Values from experiment

BaTiO3 (P4mm, powder, tetragonal, UV-vis absorption) by measurement -> optical gap 3.15 eV